Measured properties

TlCl (free exciton at indirect gap) was studied experimentally, and its exciton binding energy equals 23 meV.
As measured, Si (Fd-3m, diamond, exciton Rydberg) is found to have an exciton binding energy of 15 meV.
CsPbI2Br was studied experimentally, and its exciton binding energy equals 22 meV.
GaAs was studied experimentally, and its exciton binding energy equals 4.1 meV.
GaP (indirect exciton) was studied experimentally, and its exciton binding energy equals 22 meV.
TlBr (Pm-3m, CsCl structure, direct X6+ x X6- exciton, 1s, transverse-valley state (peak 1A), 4.2 K) was studied experimentally, and its exciton binding energy equals 11.1 meV.
CsSnI3 (orthorhombic perovskite) was studied experimentally, and its exciton binding energy equals 18 meV.
As measured, MoS2 (monolayer) is found to have an exciton binding energy of 240 meV.
GaN (P63mc, wurtzite, A exciton, low temperature) was studied experimentally, and its exciton binding energy equals 26.3 meV.
RbF (Frenkel exciton) was studied experimentally, and its exciton binding energy equals 800 meV.
ZnS (P63mc, wurtzite, direct, A exciton) was studied experimentally, and its exciton binding energy equals 40 meV.
CdS (P63mc, wurtzite) was studied experimentally, and its exciton binding energy equals 30.5 meV.
As measured, CsSnI3 (B-γ, black orthorhombic, approximate) is found to have an exciton binding energy of 18 meV.
As measured, ZnS (F-43m, zincblende, direct exciton) is found to have an exciton binding energy of 34.2 meV.
LiH was studied experimentally, and its exciton binding energy equals 40 meV.
As measured, AlN (P63mc, wurtzite, A exciton) is found to have an exciton binding energy of 63 meV.
In0.53Ga0.47As (free exciton, 5 K) was studied experimentally, and its exciton binding energy equals 2.5 meV.
As measured, ZnSe (F-43m, zincblende) is found to have an exciton binding energy of 21 meV.
As measured, GaN (A exciton, approximate) is found to have an exciton binding energy of 30 meV.
GaN (P63mc, film, wurtzite, A exciton, 4/3 of n=1 to n=2 separation) was studied experimentally, and its exciton binding energy equals 26 meV.
As measured, GaSb is found to have an exciton binding energy of 1.6 meV.
ZnO (P63mc, wurtzite, B exciton) was studied experimentally, and its exciton binding energy equals 59 meV.
InP (F-43m, zincblende, 1.6 K) was studied experimentally, and its exciton binding energy equals 5.1 meV.
As measured, ZnO (P63mc, wurtzite, A exciton, longitudinal) is found to have an exciton binding energy of 60 meV.
ZnO (bulk) was studied experimentally, and its exciton binding energy equals 60 meV.
As measured, Ge (indirect free exciton) is found to have an exciton binding energy of 4.2 meV.
InP (Mott-Wannier exciton) was studied experimentally, and its exciton binding energy equals 4.8 meV.
Mg0.17Zn0.83O (P63mc, film, wurtzite) was studied experimentally, and its exciton binding energy equals 50 meV.